Values from experiment

As measured, Cu3As is found to have a melting point of 830 °C.
As measured, HgTe (read from CdTe-HgTe liquidus) is found to have a melting point of 666 °C.
As measured, Bi2Te3 (rhombohedral) is found to have a melting point of 573 °C.
TaCl5 (monoclinic) was studied experimentally, and its melting point equals 217 °C.
FeO (cubic) was studied experimentally, and its melting point equals 1355 °C.
Rh0.66Co0.34 was studied experimentally, and its melting point equals 1660 °C.
As measured, AmF3 is found to have a melting point of 1393 °C.
As measured, Nb3Si (incongruent (peritectic, to Nb5Si3 + liquid)) is found to have a melting point of 1920 °C.
UO2 (cubic) was studied experimentally, and its melting point equals 2827 °C.
KSnPS4 (congruent) was studied experimentally, and its melting point equals 530 °C.
Ag2Te (fcc (high-temperature form)) was studied experimentally, and its melting point equals 959 °C.
K3CeCl6 was studied experimentally, and its melting point equals 640 °C.
As measured, Ni3Al (Pm-3m, Cu3Au type) is found to have a melting point of 1362 °C.
Al2TiO5 (tielite (pseudobrookite type)) was studied experimentally, and its melting point equals 1860 °C.
Ta3B2 (tetragonal) was studied experimentally, and its melting point equals 2180 °C.
As measured, Na2S2O3(H2O)5 is found to have a melting point of 48 °C.
As measured, Al2O3 (ceramic, α (corundum), tabular alumina, 99.5+% pure) is found to have a melting point of 2040 °C.
As measured, VC (Fm-3m, NaCl type) is found to have a melting point of 2730 °C.
Cs3TiF7 was studied experimentally, and its melting point equals 786 °C.
As measured, NaNdF4 (incongruent) is found to have a melting point of 850 °C.
ClO2 (solid) was studied experimentally, and its melting point equals -59.8 °C.
As measured, Be2C is found to have a melting point of 2127 °C.
KICl2 (monoclinic) was studied experimentally, and its melting point equals 60 °C.
Ge2Se3I2 was studied experimentally, and its melting point equals 350 °C.